Measured properties

Measurements on Pr2PdGe6 (La2AlGe6 type) yield a unit cell of a = 8.157 Å, b = 8.328 Å, c = 11.195 Å. By experiment, one obtains for Ti3GeC2 (MAX phase) a unit cell of a = 3.08 Å, c = 17.76 Å. Measurements on Al2Pt (Fm-3m, CaF2 type) yield a unit cell of a = 5.921 Å. By experiment, one obtains for H2O (ice V, quenched, metastable at 1 atm, 98 K) a unit cell of a = 9.22 Å, b = 7.54 Å, c = 10.35 Å. By experiment, one obtains for Co (P63/mmc, α, hcp, phase stable below 450 C) a unit cell of a = 2.5 Å, c = 4.05 Å. By experiment, one obtains for NaCrSi2O6 (cosmochlor (clinopyroxene)) a unit cell of a = 9.579 Å, b = 8.722 Å, c = 5.267 Å. Measurements on SrAl2Si2O8 (monoclinic Sr-feldspar) yield a unit cell of a = 8.394 Å, b = 12.996 Å, c = 14.283 Å. Measurements on Li3Bi (cubic BiF3 type) yield a unit cell of a = 6.721 Å. Measurements on Pb2B2S5 (monoclinic) yield a unit cell of a = 6.5 Å, b = 6.65 Å, c = 17.68 Å. By experiment, one obtains for SiC (F-43m, zincblende) a unit cell of a = 4.35 Å. Measurements on CuTi3 (tetragonal) yield a unit cell of a = 4.158 Å, c = 3.594 Å. By experiment, one obtains for WO3 (tetragonal) a unit cell of a = 5.25 Å, c = 3.915 Å.